ZrO2 (monoclinic, 99.7% purity, along a, 1073 to 1273 K) by measurement -> linear thermal expansion coefficient 9.7 10⁻⁶/K
B4C (rhombohedral, mean value, temperature range unclear) by measurement -> linear thermal expansion coefficient 4.5 10⁻⁶/K
Pd (1073 K) by measurement -> linear thermal expansion coefficient 16.12 10⁻⁶/K
ZrSiO4 (in the basal plane) by measurement -> linear thermal expansion coefficient 3.7 10⁻⁶/K
Al2O3 (sapphire, below 500 C) by measurement -> linear thermal expansion coefficient 6.5 10⁻⁶/K
TiN (film, fcc) by measurement -> linear thermal expansion coefficient 9.4 10⁻⁶/K
Ne (solid, averaged over directions, 10 K) by measurement -> linear thermal expansion coefficient 337 10⁻⁶/K
PbWO4 (I41/a, PbWO4-I, scheelite type, in the basal plane, 300 to 450 K) by measurement -> linear thermal expansion coefficient 12.7 10⁻⁶/K
SiO2 (amorphous, film, TEOS-deposited oxide) by measurement -> linear thermal expansion coefficient 0.5 10⁻⁶/K
Al2O3 (sapphire) by measurement -> linear thermal expansion coefficient 5.5 10⁻⁶/K
Mo (slope at 0 C from quadratic length fit, 273 K) by measurement -> linear thermal expansion coefficient 5.01 10⁻⁶/K
Bi (rhombohedral, along c, 293 K) by measurement -> linear thermal expansion coefficient 16.2 10⁻⁶/K
TaC (293 to 3173 K) by measurement -> linear thermal expansion coefficient 8.81 10⁻⁶/K
KCl (600 K) by measurement -> linear thermal expansion coefficient 45.4 10⁻⁶/K
In (average over axes, 100 K) by measurement -> linear thermal expansion coefficient 24.9 10⁻⁶/K
Cr (500 K) by measurement -> linear thermal expansion coefficient 9.5 10⁻⁶/K